Reported measurements

[measured] Ru (polycrystal, 293 K): Young's modulus = 413.7 GPa
[measured] Sc2O3 (ceramic, transparent, low porosity): Young's modulus = 241.24 GPa
[measured] Al (573 K): Young's modulus = 59.8 GPa
[measured] Mg (298 K): Young's modulus = 44.8 GPa
[measured] SiC: Young's modulus = 475 GPa
[measured] Be (grade I-220-H, 298 K): Young's modulus = 303 GPa
[measured] Cu (polycrystal, wire, no electric current): Young's modulus = 134.33 GPa
[measured] Mg65Cu25Gd10 (amorphous): Young's modulus = 50.6 GPa